ZrS3 (P21/m, ZrSe3 type, Ag mode, S-S pair stretch) | measured | highest zone-centre phonon 530 cm⁻¹
GdPtBi (F-43m, half-Heusler, approximate, infrared-active transverse mode, 10-300 K) | measured | highest zone-centre phonon 140 cm⁻¹
ZnS (F-43m, zincblende, LO mode) | measured | highest zone-centre phonon 352 cm⁻¹
LaB6 (A1g mode, highest of the Raman-active modes) | measured | highest zone-centre phonon 1262 cm⁻¹
ZrS3 (Ag mode, 298 K) | measured | highest zone-centre phonon 527 cm⁻¹
ZnO (P63mc, wurtzite, E1 LO) | measured | highest zone-centre phonon 584 cm⁻¹
AlN (P63mc, wurtzite, E1(LO) mode) | measured | highest zone-centre phonon 916 cm⁻¹
Fe2O3 (R-3c, hematite, LO mode, Eu symmetry, 298 K) | measured | highest zone-centre phonon 662 cm⁻¹
MnF2 (P42/mnm, rutile, B2g, highest Raman-active mode; infrared modes not listed, 298 K) | measured | highest zone-centre phonon 476 cm⁻¹
Cs2TeCl6 (Raman-active A1g Te-Cl stretch) | measured | highest zone-centre phonon 289 cm⁻¹
BiFeO3 (R3c, E mode, highest Raman-active mode) | measured | highest zone-centre phonon 598.84 cm⁻¹
Se (P3121, trigonal, A1 Raman) | measured | highest zone-centre phonon 237 cm⁻¹
Fe0.95Cu0.05NbO4 (P2/c, monoclinic, Ag, highest Raman-active mode) | measured | highest zone-centre phonon 821 cm⁻¹
C60 (film, fullerene, pristine, highest Raman-active mode) | measured | highest zone-centre phonon 1573 cm⁻¹
Bi (A1g mode) | measured | highest zone-centre phonon 97 cm⁻¹
SiO2 (P3221, α-quartz, A2 LO) | measured | highest zone-centre phonon 1239 cm⁻¹